Experimental results

CeRh0.2Pd0.8In (P-62m, ZrNiAl type) | experimental | Néel temperature 0.65 K